Experimental results

| formula | extinction coefficient, experimental |
|---|---|
| Si (at 436 nm) | 0.175 |